{"formula": "CdGeP2 (at 850 nm, along c, 300 K)", "source": "measured", "refractive index": 3.4942}
{"formula": "Ba0.7Sr0.3TiO3 (film, at 600 nm, sputtered on SiO2/Si, annealed at 500 C, less dense and crystalline)", "source": "measured", "refractive index": 2.025}